Reported measurements

composition	spin-orbit splitting of the valence band (experimental) [eV]
GaSb (F-43m, zincblende)	0.765